Measured properties

When Mg (polycrystal, hot-extruded, 0.12% porosity) is measured, the density is 1.738 g/cm³.
Researchers measured Nd2(MoO4)3 and found that its density is 5.14 g/cm³.
When FeSiO3 (orthopyroxene, 298 K) is measured, the density is 4 g/cm³.
When Cu (polycrystal, high-conductivity commercial copper) is measured, the density is 8.94 g/cm³.
When MnSO4(H2O)3 (specific gravity, 288 K) is measured, the density is 2.356 g/cm³.
Researchers measured Na3AlF6 (α, cryolite) and found that its density is 2.97 g/cm³.
When NbBe12 is measured, the density is 3 g/cm³.
Researchers measured Ag2CrO4 (orthorhombic) and found that its density is 5.625 g/cm³.
When Cr2As (tetragonal, 298 K) is measured, the density is 7.04 g/cm³.
Researchers measured Y2Fe17 (P63/mmc, Th2Ni17 type, X-ray density) and found that its density is 7.267 g/cm³.
Researchers measured La0.9Pb0.1Fe0.5Ti0.5O3 (powder, orthorhombic perovskite, X-ray density) and found that its density is 6.77 g/cm³.
When Lu1.9Y0.1SiO5 (Ce-doped scintillator) is measured, the density is 7.19 g/cm³.
Researchers measured Ta (given as specific gravity) and found that its density is 16.6 g/cm³.
Researchers measured PbSe (Fm-3m, clausthalite, calculated from X-ray cell) and found that its density is 8.275 g/cm³.
Researchers measured Ti and found that its density is 4.47 g/cm³.
Researchers measured Mn2SeBr2 (high-temperature phase, brownish form after heating to 100 C) and found that its density is 4.59 g/cm³.